- RbI (Fm-3m, NaCl structure): bulk modulus (experimental) 10.49 GPa
- Sn (298 K): bulk modulus (experimental) 55 GPa
- RbF (Fm-3m, rocksalt, adiabatic): bulk modulus (experimental) 27 GPa
- YBa2Cu4O8 (powder, Birch fit below 0.7 GPa with B' = 39): bulk modulus (experimental) 106 GPa
- CaF2 (Fm-3m, fluorite, adiabatic, from single-crystal elastic constants, 298 K): bulk modulus (experimental) 84.5 GPa
- NaCl (Fm-3m, B1): bulk modulus (experimental) 25.18 GPa
- CaMgSi2O6 (C2/c, diopside): bulk modulus (experimental) 113 GPa
- UAs2: bulk modulus (experimental) 101 GPa
- CsBr (Pm-3m, CsCl structure, from equation-of-state fit): bulk modulus (experimental) 14.8 GPa
- Pb (Fm-3m, fcc, isothermal): bulk modulus (experimental) 43.2 GPa
- BC2N (polycrystal, cubic (c-BC2N), nanocrystalline): bulk modulus (experimental) 259 GPa
- Hf (hcp): bulk modulus (experimental) 109 GPa